Measurements on CsPbBr3 (film, cubic perovskite, 3d5/2, for Br) yield a core-level binding energy of 68.4 eV.
Measurements on Fe2O3 (film, 2p3/2, for Fe) yield a core-level binding energy of 711 eV.
Measurements on Zn0.96Mn0.04O (P63mc, polycrystal, wurtzite, 2p3/2, Mn2+ component, for Mn) yield a core-level binding energy of 640 eV.
By experiment, one obtains for InCl3 (3d5/2, for In) a core-level binding energy of 445.8 eV.
Measurements on VO2 (V 2p1/2, for V) yield a core-level binding energy of 523.5 eV.
Measurements on Os (4f5/2, for Os) yield a core-level binding energy of 53.4 eV.
By experiment, one obtains for Na (2s, relative to Fermi level, for Na) a core-level binding energy of 63.7 eV.
Measurements on C (film, graphene, C 1s, graphene on nickel silicide/SiC(0001), for C) yield a core-level binding energy of 284.5 eV.